CeInPt₄ is metallic, so its band gap is 0 eV.

For Ce₃Al, the band gap is zero.